Laboratory data

- Al23O27N5 (ceramic, ALON, cubic, 293 K): Young's modulus (lab-measured) 317 GPa
- MgO (ceramic, 1573 K): Young's modulus (lab-measured) 220 GPa
- Zr (hcp): Young's modulus (lab-measured) 96 GPa
- SiO2 (amorphous, fibre, along its axis): Young's modulus (lab-measured) 72.4 GPa
- GaP (along [100]): Young's modulus (lab-measured) 102.8 GPa
- PbS (polycrystal): Young's modulus (lab-measured) 68.95 GPa
- Nb4AlC3 (413 MAX phase, along c): Young's modulus (lab-measured) 353 GPa
- Ti (wire, 298 K): Young's modulus (lab-measured) 103 GPa
- HfO2 (monoclinic, 298 K): Young's modulus (lab-measured) 240 GPa
- Tb: Young's modulus (lab-measured) 57.4 GPa
- B4C (whisker, along whisker axis): Young's modulus (lab-measured) 490 GPa
- SiC (average value, 298 K): Young's modulus (lab-measured) 414 GPa
- Zn (polycrystal, pure, soft, cast, 296 K): Young's modulus (lab-measured) 108 GPa
- SiO2 (amorphous, continuous fiber, 99.95 wt% SiO2): Young's modulus (lab-measured) 69 GPa
- Nd (P63/mmc, α, double close-packed hexagonal, 300 K): Young's modulus (lab-measured) 42.2 GPa
- CaF2 (Hill average of single-crystal constants, 295.5 K): Young's modulus (lab-measured) 110 GPa
- Fe (α, minimum over crystal directions): Young's modulus (lab-measured) 132 GPa
- Al (hard-drawn wire): Young's modulus (lab-measured) 70.61 GPa
- Al (sheet, approximate handbook value): Young's modulus (lab-measured) 70 GPa
- Fe0.9943Mo0.0057 (minor C, Si, Mn, 0.27% Ni impurities, 298 K): Young's modulus (lab-measured) 212.8 GPa
- Gd (P63/mmc, hcp, 298 K): Young's modulus (lab-measured) 54.8 GPa
- Ag (polycrystal, 1073 K): Young's modulus (lab-measured) 46 GPa
- SiC (α, hexagonal): Young's modulus (lab-measured) 440 GPa
- Ti0.497Ni0.503 (polycrystal, austenite, 200 um shape-memory fiber, annealed at 773 K and quenched): Young's modulus (lab-measured) 67 GPa
- Lu (hcp): Young's modulus (lab-measured) 68.5 GPa
- BaF2: Young's modulus (lab-measured) 65 GPa
- Ti4AlN3 (P63/mmc): Young's modulus (lab-measured) 310 GPa
- BeO (ceramic): Young's modulus (lab-measured) 294 GPa
- Ni (polycrystal, 99.9% Ni, annealed): Young's modulus (lab-measured) 200 GPa
- NaCl: Young's modulus (lab-measured) 41.07 GPa
- SiO2 (amorphous, Type IV, dry synthetic): Young's modulus (lab-measured) 70 GPa
- Ni80P20 (amorphous, film, electroless film, in-plane, in the basal plane, 303 K): Young's modulus (lab-measured) 107 GPa